Experimental results

formula & method & unit cell \\
\hline
SiO2 (keatite) & experiment & a = 7.46 Å, c = 8.6 Å \\
VI3 (R-3, BiI3 type) & experiment & a = 6.925 Å \\
UAl0.75Fe1.25 (P63/mmc, MgZn2 type (C14)) & experiment & c = 7.99 Å \\
Nb2InC & experiment & c = 14.37 Å \\
KNbO3 (cubic perovskite, 773 K) & experiment & a = 4.024 Å \\
Sc(NO3)3(H2O)4 & experiment & a = 7.7 Å, b = 12.39 Å, c = 11.65 Å \\
Bi3Rh (orthorhombic, NiBi3 type) & experiment & a = 11.522 Å, b = 9.027 Å, c = 4.24 Å \\
Sr3Ce(PO4)(CO3)3 (R3m, daqingshanite-(Ce), natural mineral) & experiment & a = 10.073 Å, c = 9.234 Å \\
Hf2SnC & experiment & a = 3.32 Å, c = 14.388 Å \\
DyCr2Al20 (Fd-3m, CeCr2Al20 type) & experiment & a = 14.39 Å \\
(UO2)2P6O17 & experiment & a = 8.653 Å, b = 11.092 Å, c = 17.453 Å \\
SrIrO3 (polycrystal, monoclinic distortion of hexagonal BaTiO3 structure) & experiment & a = 5.604 Å, b = 9.618 Å, c = 14.17 Å \\
ThO2 (Fm-3m, C1 (fluorite or antifluorite type)) & experiment & a = 5.58 Å \\
SiO2 (tridymite) & experiment & a = 18.494 Å, b = 4.991 Å, c = 25.832 Å \\
Pb(HSeO3)2 (orthorhombic) & experiment & a = 16.381 Å, b = 6.111 Å, c = 5.896 Å \\
VO(PO4) (P4/n, α) & experiment & c = 4.434 Å \\
EuPbBi2S5 (orthorhombic) & experiment & a = 19.092 Å, b = 23.793 Å, c = 4.048 Å \\
Ti3AlCN (powder, MAX phase) & experiment & c = 18.41 Å \\
PbNb2O6 (tetragonal, 873 K) & experiment & a = 12.46 Å, c = 3.907 Å \\
ZnSiP2 (I-42d, chalcopyrite, 298 K) & experiment & a = 5.4 Å, c = 10.441 Å \\
IrTe (P63/mmc, NiAs type) & experiment & a = 3.93 Å, c = 5.386 Å \\
GdBa2Cu3O7.08 (orthorhombic, as prepared under 1 atm O2) & experiment & a = 3.84 Å, b = 3.899 Å, c = 11.703 Å \\
NaUO3 (GdFeO3 type) & experiment & a = 5.775 Å, b = 5.905 Å, c = 8.25 Å \\
Na2Mn2Fe(PO4)3 (powder, alluaudite-type) & experiment & a = 12.024 Å, b = 12.629 Å, c = 6.515 Å \\